Laboratory data

[experimental] Mg2(CO3)(OH)2(H2O)0.5 (P21/c, at 589 nm, pokrovskite, greatest principal value): refractive index = 1.6
[experimental] LiIO3 (at 630 nm, point group 6, along c): refractive index = 1.7
[experimental] Ca2Al2SiO7 (at 589 nm, tetragonal, along c): refractive index = 1.7
[experimental] PbCrO4 (at 650 nm, greatest principal value): refractive index = 2.5